Reported measurements

When P (α (white)) is measured, the melting point is 44.1 °C.